Values from experiment

Experiment gives YB6 (cubic) a melting point of 2600 °C.
Experiment gives Ag2INO3 a melting point of 94 °C.